Researchers measured Ti0.4Nb0.6 (Im-3m, bcc) and found that its superconducting temperature is 9.9 K.
When HgBa2CaCu2O7 (Hg-1212, highest reported, optimized doping, nominal oxygen content) is measured, the superconducting temperature is 128 K.
Researchers measured Ni3Th7 (P63mc, D10_2, Fe3Th7 type) and found that its superconducting temperature is 1.98 K.
Researchers measured Ga (amorphous, film, evaporated onto helium-cooled substrate) and found that its superconducting temperature is 8.4 K.
When TlBa2Ca2Cu3O9 (Tl1223) is measured, the superconducting temperature is 107 K.
Researchers measured Nb3Al (high-purity powder, solid-state reacted, annealed at 700 C) and found that its superconducting temperature is 18.8 K.
When Nb3Ge (Pm-3n, film, A15, before irradiation, recovered by annealing) is measured, the superconducting temperature is 21.7 K.
When MoRh (A3) is measured, the superconducting temperature is 1.97 K.
Researchers measured Bi2Sr2CaCu2O8 (low-Tc phase (2212)) and found that its superconducting temperature is 87 K.
When Cd (zero field) is measured, the superconducting temperature is 0.56 K.
When YBa2Cu3O7 (onset, oxygenated melt-grown bulk with Y2BaCuO5 inclusions) is measured, the superconducting temperature is 91.5 K.
Researchers measured BaPb0.75Bi0.25O3 (perovskite) and found that its superconducting temperature is 12 K.
When Pb0.9Mo6S7.5 (R-3, Chevrel) is measured, the superconducting temperature is 15.2 K.
When Eu0.01La0.99 is measured, the superconducting temperature is 3.8 K.
Researchers measured Ti0.99Rh0.01 (α martensite, as-cast) and found that its superconducting temperature is 1.16 K.
Researchers measured La1.85Ba0.15CuO4 (transition midpoint; nominal O4) and found that its superconducting temperature is 31.5 K.
When CeCu2Si2 (polycrystal, gapless-superconducting sample; Tc depends on Cu stoichiometry) is measured, the superconducting temperature is 0.47 K.
When Nb0.9011H0.0989 (α-bcc, cooled from 800 C) is measured, the superconducting temperature is 7.38 K.
Researchers measured Ru2Th and found that its superconducting temperature is 3.56 K.
Researchers measured Nb3Ge (A-15, highest recorded, approximate) and found that its superconducting temperature is 23.2 K.
Researchers measured Zn (pure bulk) and found that its superconducting temperature is 0.875 K.
Researchers measured PbBaSrY0.7Ca0.3Cu3O7.02 (polycrystal, Pb2212, tetragonal, quenched into liquid N2) and found that its superconducting temperature is 55 K.
Researchers measured NbN (film, 5.8 nm thick polycrystalline film, 2 um wide strip) and found that its superconducting temperature is 8.35 K.
When Na2CsC60 (fcc, sample No. 1, nominal composition) is measured, the superconducting temperature is 10.5 K.